Reported measurements

Q: What spontaneous polarisation has been measured for YMnO3 (orthorhombic perovskite, approximate, induced by E-type antiferromagnetic order)?
A: 0.8 μC/cm².

Task: give the experimental result for KNbO3 (tetragonal perovskite, just below cubic-tetragonal transition).
Answer: spontaneous polarisation 26 μC/cm²

Task: give the experimental result for NH4Fe(SO4)2(H2O)12 (about 2 K below Curie point, 86 K).
Answer: spontaneous polarisation 0.4 μC/cm²

Task: give the experimental result for SrTeO3 (585 K).
Answer: spontaneous polarisation 3.7 μC/cm²

Q: What spontaneous polarisation has been measured for KH2AsO4 (KH2PO4 type, along c)?
A: 5 μC/cm².

Q: What spontaneous polarisation has been measured for NH4Fe(SO4)2(H2O)12 (maximum)?
A: 0.4 μC/cm².

Q: What spontaneous polarisation has been measured for BiFeO3 (remanent, approximate)?
A: 100 μC/cm².

Q: What spontaneous polarisation has been measured for Ba0.5Sr0.5Nb2O6 (maximum (low-temperature saturation) value)?
A: 34 μC/cm².

Q: What spontaneous polarisation has been measured for BiFeO3 (film, rhombohedral, 140 nm thick, chemical solution deposition)?
A: 125 μC/cm².

Task: give the experimental result for KSr2Nb5O15 (tungsten bronze type, 409 K).
Answer: spontaneous polarisation 8 μC/cm²

Q: What spontaneous polarisation has been measured for Nd0.55Y0.45MnO3 (low temperature, zero magnetic field, along c)?
A: 0.0083 μC/cm².

Q: What spontaneous polarisation has been measured for SbSI (approximate value, at the ferroelectric phase transition)?
A: 15 μC/cm².

Q: What spontaneous polarisation has been measured for KH2PO4?
A: 4.7 μC/cm².

Task: give the experimental result for BaTiO3 (perovskite, at the transition temperature, 393 K).
Answer: spontaneous polarisation 20 μC/cm²

Task: give the experimental result for K0.5Na0.5NbO3 (film, at 80 kV/cm, [100]-axis oriented PLD film, along [100]).
Answer: spontaneous polarisation 17.5 μC/cm²

Q: What spontaneous polarisation has been measured for Sb5O7I (Pc, 2MA (beta), 298 K)?
A: 0.5 μC/cm².

Task: give the experimental result for BiFeO3 (film, rhombohedrally distorted perovskite, remanent polarisation, epitaxial film on SrRuO3/SrTiO3(111), along [111]).
Answer: spontaneous polarisation 90 μC/cm²

Task: give the experimental result for Pb(Zr0.52Ti0.48)O3 (film, polycrystalline sputtered film on SiO2, nominal composition).
Answer: spontaneous polarisation 21.6 μC/cm²

Q: What spontaneous polarisation has been measured for KH2PO4 (along c)?
A: 4.75 μC/cm².

Task: give the experimental result for BaTiO3 (tetragonal perovskite, 298 K).
Answer: spontaneous polarisation 26 μC/cm²

Task: give the experimental result for BiFeO3 (film, remanent polarisation, approximate).
Answer: spontaneous polarisation 100 μC/cm²

Q: What spontaneous polarisation has been measured for Gd2(MoO4)3 (along c, 298 K)?
A: 0.18 μC/cm².

Q: What spontaneous polarisation has been measured for LiNbO3 (298 K)?
A: 70 μC/cm².

Task: give the experimental result for LiNbO3 (room-temperature or maximum value).
Answer: spontaneous polarisation 71 μC/cm²

Task: give the experimental result for BaTiO3 (perovskite).
Answer: spontaneous polarisation 26 μC/cm²

Task: give the experimental result for K2Sr9Nb20O60 (tetragonal tungsten bronze, along c).
Answer: spontaneous polarisation 24 μC/cm²

Task: give the experimental result for KH2PO4 (maximum, below 125 K, along c).
Answer: spontaneous polarisation 4.6 μC/cm²

Q: What spontaneous polarisation has been measured for LiTaO3 (R3c, ferroelectric, along c, 298 K)?
A: 50 μC/cm².

Q: What spontaneous polarisation has been measured for KNbO3 (orthorhombic)?
A: 41 μC/cm².

Task: give the experimental result for LiNbO3 (maximum value).
Answer: spontaneous polarisation 71 μC/cm²

Q: What spontaneous polarisation has been measured for KH2PO4 (saturated polarisation)?
A: 5 μC/cm².

Task: give the experimental result for SbSI (288 K).
Answer: spontaneous polarisation 12 μC/cm²